Measured properties

As measured, Ca5(PO4)3F (P63/m, fluorapatite) is found to have an elastic constant C13 of 57.5 GPa. As measured, TeO2 is found to have an elastic constant C13 of 21.8 GPa. As measured, Ru (hexagonal, 298 K) is found to have an elastic constant C13 of 168 GPa. Zn (hexagonal, 293 K) was studied experimentally, and its elastic constant C13 equals 50.1 GPa.